Measured properties

| compound | elastic constant C12 [GPa], experimental |
|---|---|
| InAs (293 K) | 45.4 |
| Al72Pd19.5Mn8.5 (quasicrystal) | 72.4 |